Values from experiment

formula & method & formation enthalpy [kcal/mol] \\
\hline
Sn (Fd-3m, gray, 298 K) & experiment & -0.49 \\
Na2B6O10 (298 K) & experiment & -1101.4 \\
HgS (listed separately from red HgS) & experiment & -12.8 \\
S (monoclinic, relative to rhombic sulfur, 298 K) & experiment & 0.07 \\
CaF2 & experiment & -290.3 \\
FeS (troilite, α) & experiment & -23.9 \\
CrN (298 K) & experiment & -29 \\
Na3AsO4(H2O)12 (298 K) & experiment & -1213.9 \\
MoO2 (298 K) & experiment & -140 \\
Sn(SO4)2 (298 K) & experiment & -389.4 \\
NaBH4 (I) & experiment & -43.82 \\
Ba(BrO3)2 (298 K) & experiment & -171.65 \\
Sb2S3 (amorphous, orange, 298 K) & experiment & -35.2 \\
Al6Si2O13 (mullite, 298 K) & experiment & -1636.7 \\
Na2W2O7 (298 K) & experiment & -574.8 \\
TcO2 (298 K) & experiment & -103.7 \\